Reported measurements

composition, source, unit cell
MnO2 (ramsdellite), measured, "a = 4.533 Å, b = 9.27 Å, c = 2.866 Å"
Th2K(PO4)3, measured, "a = 17.57 Å, b = 6.863 Å, c = 8.138 Å"
(NH4)2SO4 (mascagnite), measured, "a = 5.963 Å, b = 10.581 Å, c = 7.745 Å"
"Cr2CdO4 (Fd-3m, spinel structure)", measured, a = 8.57 Å
GaN (hexagonal), measured, "a = 3.189 Å, c = 5.185 Å"
Mn0.6Mg0.4Fe2O4 (ceramic), measured, a = 8.391 Å
"Ni75.63Al23.62B0.75 (Pm-3m, powder, L1_2, annealed, 298 K)", measured, a = 3.578 Å
"AuIn (pseudo-orthorhombic, cell angles 90.54, 90.00, 90.17 deg)", measured, "a = 4.29 Å, b = 10.57 Å, c = 3.55 Å"
"Co2Ta (P63/mmc, α, MgZn2 type)", measured, "a = 4.797 Å, c = 7.827 Å"
"LiAl0.10Mn0.90O2 (powder, monoclinic)", measured, "a = 5.416 Å, b = 2.804 Å, c = 5.382 Å"
"La1.6Sr0.4Ca0.8Y0.2Cu2O6 (I4/mmm, ceramic, 326 structure, tetragonal, nominal composition, O2-HIP annealed)", measured, "a = 3.826 Å, c = 19.541 Å"
"Ba4Ti2Na(NaMn)Ti(Si2O7)2(SO4)(PO4)O2(O(OH)) (innelite, triclinic, setting with alpha 90, beta 95, gamma 99 deg)", measured, "a = 14.76 Å, b = 7.14 Å, c = 5.38 Å"